Q: What unit cell has been measured for IrGe (B31)?
A: a = 6.27 Å, b = 5.6 Å, c = 3.48 Å.

Q: What unit cell has been measured for CdMn2O4 (I41/amd)?
A: a = 5.83 Å, c = 9.75 Å.

Task: give the experimental result for Na4ThF8 (cubic).
Answer: unit cell a = 12.71 Å

Task: give the experimental result for Sm1.5Gd0.5Fe16Co (R-3m, powder, Th2Zn17 type, 298 K).
Answer: unit cell a = 8.53 Å, c = 12.43 Å